Measured properties

In the laboratory, ZnCO3 (at 5000 nm, smithsonite) shows a reflectance of 2 %. In the laboratory, Cu (film, at 600 nm, freshly evaporated mirror coating, normal incidence) shows a reflectance of 93.3 %.